Experimental results

Researchers measured GdFe1.38Al0.62 (P63/mmc, MgZn2 type (C14)) and found that its unit cell is a = 5.349 Å, c = 8.651 Å.
Researchers measured RbHg2 (KHg2 type) and found that its unit cell is a = 8.449 Å, b = 5.3 Å, c = 8.981 Å.
When Pr12Ga4Sb23 (orthorhombic) is measured, the unit cell is a = 4.261 Å, b = 19.407 Å, c = 26.397 Å.
When U4O9 (cubic fluorite superstructure, pseudo-fluorite subcell edge; true cubic cell edge is four times this) is measured, the unit cell is a = 5.44 Å.